Values from experiment

Experiments find that Mo6Se8 (Chevrel phase, from Tc with assumed 12 meV phonon energy, McMillan) has an electron–phonon coupling constant of 0.8.
Experiments find that Zn (empirical value) has an electron–phonon coupling constant of 0.43.
Experiment gives V3Si (Pm-3n, A15, McMillan) an electron–phonon coupling constant of 1.12.
Experiments find that Ta (tunnelling) has an electron–phonon coupling constant of 0.73.
Experiment gives Nb (not corrected for spin fluctuations, tunnelling) an electron–phonon coupling constant of 1.04.
Experiment gives V3Ge (Pm-3n, A-15) an electron–phonon coupling constant of 0.7.
Experiments find that Sn0.9Cu0.1 (amorphous, film, tunnelling) has an electron–phonon coupling constant of 1.84.
Experiments find that Pb (point-contact (transport-like) lambda, free-electron model) has an electron–phonon coupling constant of 1.7.
Experiments find that Mo6Se4S4 has an electron–phonon coupling constant of 0.6.
Experiment gives Pb0.7In0.3 (film, tunnelling, 1.17 K) an electron–phonon coupling constant of 1.57.
Experiments find that V (film, from electron relaxation time, Debye phonon spectrum assumed, 298 K) has an electron–phonon coupling constant of 0.8.
Experiments find that La0.72Al0.28 (amorphous, mu* = 0.13, Debye temperature estimated by scaling, McMillan) has an electron–phonon coupling constant of 0.74.